Laboratory data

When Ce (3d3/2, for Ce) is measured, the core-level binding energy is 902.7 eV.
When MoO3 (3d5/2, for Mo) is measured, the core-level binding energy is 233 eV.
Researchers measured Ta (M4, for Ta) and found that its core-level binding energy is 1793 eV.
Researchers measured Ca10(PO4)6(OH)2 (film, 2p, sputtered in O2, C 1s at 284.6 eV, for Ca) and found that its core-level binding energy is 347.5 eV.
When Mg (2p1/2, for Mg) is measured, the core-level binding energy is 49.78 eV.
Researchers measured LiNi0.75Co0.15Mn0.1O2 (R-3m, 2p3/2, Mn4+, for Mn) and found that its core-level binding energy is 642.2 eV.
When Fe2(SO4)3 (2p, for S) is measured, the core-level binding energy is 169.3 eV.
When SrMn0.98Ni0.02O3 (P63/mmc, powder, hexagonal, 2p1/2, Ni3+ component, for Ni) is measured, the core-level binding energy is 873.3 eV.
Researchers measured Au (4f line, used as energy calibration reference, for Au) and found that its core-level binding energy is 84 eV.
Researchers measured Ag0.75Au0.25 (3d5/2, for Ag) and found that its core-level binding energy is 368.1 eV.
When Pr (4d, doublet not resolved, for Pr) is measured, the core-level binding energy is 115.1 eV.
Researchers measured Ni (3s1/2, for Ni) and found that its core-level binding energy is 110.2 eV.